Measured properties

compound	density (lab-measured) [g/cm³]
SiC (α, hexagonal)	3.21